compound & method & heat capacity [J/(mol K)] \\
\hline
Mn (mean over range, 287 to 370 K) & experiment & 28 \\
Cu0.706Zn0.294 (293 K) & experiment & 24.7 \\
Ca2B2O5 (P21/c, 298 K) & experiment & 147.1 \\
SiO2 (coesite, 298 K) & experiment & 45.46 \\
UO2 (300 K) & experiment & 64.8 \\
SiC (ceramic, α, sintered, 298 K) & experiment & 26.8 \\
NbC0.81 (ordered, ordered carbon vacancies, 300 K) & experiment & 33.85 \\
Zn (mean specific heat) & experiment & 25.7 \\
Co (α (hcp), 298.15 K) & experiment & 24.802 \\
Nb (mean over 0 to 100 °C, 273 to 373 K) & experiment & 24.2 \\
Al (approximate, constant pressure) & experiment & 24.6 \\
Ca3(PO4)2 (298 K) & experiment & 228.57 \\
P & experiment & 22.4 \\
As (gray, 298 K) & experiment & 24.64 \\
Al (Fm-3m, fcc, 298 K) & experiment & 24.3 \\
Ag (298 K) & experiment & 25.7 \\
KAlSi3O8 (microcline, 298 K) & experiment & 202.13 \\
NiF2 & experiment & 63.9 \\
Mn & experiment & 25.4 \\
CaF2 (fluorite, 298 K) & experiment & 68.7 \\
Fe2SiO4 (Pnma, fayalite, 298 K) & experiment & 131.84 \\
K (288 K) & experiment & 29.135 \\
Ga (300 K) & experiment & 25 \\
Cu (mean over range, 293 to 373 K) & experiment & 24.9 \\